Reported measurements

compound	density (measured) [g/cm³]
NH4Er(SO4)2(H2O)2	3
Na2HAsO4(H2O)7 (monoclinic)	1.9
Mg2Al4Si5O18 (cordierite, orthorhombic)	2.5
Au2S (cubic, 298 K)	11
ZrC (ceramic, face-centred cubic)	6.7
Lu2SiO5 (Ce-doped, 298 K)	7.4
CuSeO3(H2O)2 (orthorhombic)	3.3
Pb3CuCl2O3(H2O) (chloroxiphite, specific gravity relative to water at 4 C, 289.35 K)	6.8
HoB2 (hexagonal, theoretical density)	8.7
SrAl2Si2O8	3.1
BaSO4	4.3
K2Te (Fm-3m, fluorite)	2.5